Measured properties

Experiments find that LiF (Fm-3m, NaCl structure) has a volume thermal expansion coefficient of 96 10⁻⁶/K.